Experimental results

As measured, Bi3.9Nd0.1Ti3O12 (ceramic, sintered at 1000 C) is found to have a ferroelectric Curie temperature of 695 °C.

Pb(Zr0.55Ti0.45)O3 (ceramic, mixed oxide, PbO precursor) was studied experimentally, and its ferroelectric Curie temperature equals 388 °C.